formula, source, magnetic order
UN, experimental, antiferromagnetic
NiO (fcc magnetic-ion lattice), experimental, antiferromagnetic
Mn3Ga, experimental, ferrimagnetic
"Sm0.5Ca0.5MnO3 (perovskite, zero field)", experimental, antiferromagnetic
GdAs, experimental, antiferromagnetic
Ho (at low temperatures), experimental, ferromagnetic
"Er2Fe14BH2.58 (P42/mnm, 25 K)", experimental, ferrimagnetic
"BaNiF4 (Cmc21, orthorhombic)", experimental, antiferromagnetic